In the laboratory, U6Mn shows a density of 17.8 g/cm³. According to lab measurements, Mg3Al2(SiO4)3 (Ia-3d, garnet, specific gravity) has a density of 3.54 g/cm³. In the laboratory, Be (α, hcp, 293.2 K) shows a density of 1.85 g/cm³. In the laboratory, HAl(UO2)(PO4)(OH)3(H2O)4 (ranunculite, monoclinic (pseudoorthorhombic), calculated from X-ray cell) shows a density of 3.39 g/cm³. In the laboratory, AgCl (Fm-3m, rock salt, X-ray density, 295 K) shows a density of 5.569 g/cm³. According to lab measurements, FeSi2 (β, orthorhombic) has a density of 4.94 g/cm³. According to lab measurements, AmO2 (printed as specific gravity) has a density of 11.7 g/cm³. According to lab measurements, SiO2 (amorphous, film, CVD from SiH4 + O2 at 450 C, contains hydrogen) has a density of 2.1 g/cm³. According to lab measurements, SiO2 (high quartz (hexagonal), high-temperature phase, stable 573-870 C) has a density of 2.533 g/cm³. According to lab measurements, UN2 (Fm-3m, CaF2 type) has a density of 11.73 g/cm³. According to lab measurements, TiO2 (P42/mnm, rutile, specific gravity of natural mineral) has a density of 4.25 g/cm³. According to lab measurements, Al2O3 (300 K) has a density of 4 g/cm³.